Experimental results

Measurements on NaF (6-coordinated) yield a bulk modulus of 46.4 GPa.
Measurements on Mo (bcc) yield a bulk modulus of 272 GPa.